C (Fd-3m, diamond, from thermal expansion, thermal expansion) by measurement -> Debye temperature 1860 K
Cr (calorimetric) by measurement -> Debye temperature 585 K
Gd3Ga5O12 (Ia-3d, garnet, elastic) by measurement -> Debye temperature 515 K
Cr (298 K) by measurement -> Debye temperature 424 K
W (from elastic constants, T to 0 K, elastic) by measurement -> Debye temperature 384 K
Mn (Debye fit where heat capacity is half the Dulong-Petit value, calorimetric) by measurement -> Debye temperature 400 K
K2CuF4 (tetragonal, Hill average of measured single-crystal constants, elastic, 298 K) by measurement -> Debye temperature 328 K
Ru (P63/mmc, A3) by measurement -> Debye temperature 580 K
Ru (low temperature, calorimetric) by measurement -> Debye temperature 503 K
Ba8Pd3.8Ge42.2 by measurement -> Debye temperature 224 K
Si (diamond-type, calorimetric) by measurement -> Debye temperature 636 K
In (mostly from very low temperature heat capacity, calorimetric) by measurement -> Debye temperature 108 K
Ba8Al8Ge38 (resistivity) by measurement -> Debye temperature 330 K
Bi (from data near half the Debye temperature, calorimetric) by measurement -> Debye temperature 120 K
MgSiO3 (perovskite, elastic, 298 K) by measurement -> Debye temperature 1090 K
VSi2 (calorimetric) by measurement -> Debye temperature 560 K
Na (effective value at T near half the Debye temperature, calorimetric) by measurement -> Debye temperature 150 K
Sn (tetragonal, fit at T near theta/2, calorimetric) by measurement -> Debye temperature 140 K
Mn2SiO4 (olivine, Hill average of single-crystal constants, elastic, 298 K) by measurement -> Debye temperature 535 K
Mn (α) by measurement -> Debye temperature 410 K
Sm (low-temperature limit) by measurement -> Debye temperature 169 K
Sn (white, tetragonal, mean characteristic temperature) by measurement -> Debye temperature 180 K
Ta (fit where Cv is about half the Dulong-Petit value, calorimetric) by measurement -> Debye temperature 225 K
Pb (film, fcc, resistivity, 8 to 293 K) by measurement -> Debye temperature 85 K
NaCl (approximate high-temperature limit, calorimetric) by measurement -> Debye temperature 290 K
Bi (0 K) by measurement -> Debye temperature 119 K
KCl (elastic, 298 K) by measurement -> Debye temperature 226 K
Ga by measurement -> Debye temperature 325 K
HgTe (F-43m, sphalerite) by measurement -> Debye temperature 141 K
BP (F-43m, sphalerite, approximate, low-temperature form) by measurement -> Debye temperature 980 K
(ZrO2)0.88(Y2O3)0.12 (Fm-3m, fluorite, Hill average from single-crystal constants, elastic, 298 K) by measurement -> Debye temperature 552 K
ZnSb (Pbca, orthorhombic, 80 K) by measurement -> Debye temperature 225 K